Measured properties

By experiment, one obtains for ThMn2 a Néel temperature of 115 K.
By experiment, one obtains for CrAs a Néel temperature of 248 K.
Measurements on Cs2MnCl4 yield a Néel temperature of 55 K.
By experiment, one obtains for Mn0.26Zn0.74 (α', ordered Cu3Au type, neutron diffraction indicates about 20 K lower) a Néel temperature of 130 K.
Measurements on Gd2Br2C2 yield a Néel temperature of 30 K.
By experiment, one obtains for Mn3Pt (collinear AFM to paramagnetic) a Néel temperature of 475 K.
By experiment, one obtains for Ca3Co1.8Bi0.2O6 (R-3c, polycrystal, rhombohedral, onset of partially disordered antiferromagnetic state) a Néel temperature of 22 K.
Measurements on TbHo (approximate) yield a Néel temperature of 182 K.
Measurements on Ca2CuO3 yield a Néel temperature of 8 K.
By experiment, one obtains for Cr2.04Se3 (P-31c, trigonal) a Néel temperature of 43 K.
Measurements on ErSb yield a Néel temperature of 3.7 K.
Measurements on CsNiCl3 (upper of two transitions) yield a Néel temperature of 4.7 K.
Measurements on Ca3Mn2O7 (Cmc21, Ruddlesden-Popper, approximate, onset of magnetic reflections) yield a Néel temperature of 115 K.
By experiment, one obtains for NdMg3 (Fm-3m, polycrystal, BiF3 type) a Néel temperature of 6 K.
Measurements on TbRh2Si2 yield a Néel temperature of 92 K.
Measurements on EuTiO3 yield a Néel temperature of 5 K.
By experiment, one obtains for MnS a Néel temperature of 160 K.
Measurements on BiFeO3 (R3c, rhombohedral perovskite) yield a Néel temperature of 647 K.
By experiment, one obtains for Dy4Sb3 (I-43d, anti-Th3P4 type, becomes ferromagnetic below 21 K) a Néel temperature of 67 K.
By experiment, one obtains for Bi0.3Ca1.7MnO4 (I4/mmm, K2NiF4 type) a Néel temperature of 115 K.
By experiment, one obtains for URu2Si2 (weak magnetism) a Néel temperature of 17.5 K.
By experiment, one obtains for Fe3Si2O8 (laihunite, M2 sheets; M1 iron orders only below 80 K) a Néel temperature of 160 K.
Measurements on CoCl2 (CdCl2 type) yield a Néel temperature of 25 K.
Measurements on Ho2O2SO4 (powder) yield a Néel temperature of 3.59 K.